Values from experiment

Experiments find that AgCl (for Na, 453 to 573 K) has a diffusion prefactor D0 of 8.8 cm²/s.
Experiments find that Al (fcc, for Al) has a diffusion prefactor D0 of 2.3 cm²/s.
Experiments find that Ni0.53Sb0.47 (γ, for Ni, along c, 860 to 1373 K) has a diffusion prefactor D0 of 0.082 cm²/s.
Experiments find that Ta (bcc, low-temperature term of two-exponential fit, for Ta) has a diffusion prefactor D0 of 0.1 cm²/s.
Experiment gives Au0.51Cd0.49 (Pm-3m, B2, for Au, 623 to 873 K) a diffusion prefactor D0 of 0.61 cm²/s.
Experiments find that Rb (for Rb, 280 to 312 K) has a diffusion prefactor D0 of 0.23 cm²/s.
Experiments find that Sn (β, for Sn, in the basal plane) has a diffusion prefactor D0 of 21 cm²/s.
Experiments find that Fe (Im-3m, α, δ, for Cu, 1127 to 1175 K) has a diffusion prefactor D0 of 25 cm²/s.